Experimental results

LiNbO3 (R3c, at 633 nm, lithium niobate type, r51, clamped) | measured | Pockels coefficient 28 pm/V
CsH2AsO4 (r41, low frequency, unclamped) | measured | Pockels coefficient 15 pm/V
LiNbO3 (at 633 nm, r22 (r222), unclamped, congruent undoped, 298 K) | measured | Pockels coefficient 6.6 pm/V
LiNbO3 (at 632.8 nm, r22, unclamped, congruent Li/Nb=0.972) | measured | Pockels coefficient 6.6 pm/V
Sr0.6Ba0.4Nb2O6 (r42) | measured | Pockels coefficient 80 pm/V
Ag3AsS3 (r33) | measured | Pockels coefficient 0.9 pm/V
LiTaO3 (trigonal, r51, congruent) | measured | Pockels coefficient 20 pm/V
ZnSe (at 548 nm, cubic, point group -43m, r41) | measured | Pockels coefficient 2 pm/V